Table 4. Band gap of some solids
Material	E_g (eV)
La5Ti2CuS5O7	1.9
K0.5Bi0.5TiO3	3.01